Experimental results

formula	cohesive energy (experimental) [kcal/mol]
Li (heat of sublimation of the metal, 298 K)	38.4
Ce	101
Tl (sublimation energy, 0 K)	43
B (heat of atomization at 298 K, 298 K)	135
C (heat of formation of monatomic gas)	171.7
Bi (enthalpy of atomization at 298 K, 298 K)	50.1
Ne (solid, at 298.15 K or the melting point, not 0 K)	0.5
Mg (enthalpy of formation of the gaseous atom at 0 K, 0 K)	35.014
Mo (standard enthalpy of atomization at 298 K, 298 K)	155.5
Tl (heat of sublimation, 298 K)	43.3
Ta (heat of atomization)	185
Mn (enthalpy of formation of gaseous atoms at 298 K, 298 K)	68
Cd (γ, enthalpy of formation of atomic gas at 0 K, 0 K)	26.78
Ba (sublimation energy, 0 K)	42
Na2O (298 K)	210
NaI (Fm-3m, rock-salt)	120.2
TiO2	435
Li (sublimation energy of the metal)	38.3
CdTe (four-coordinate structure)	96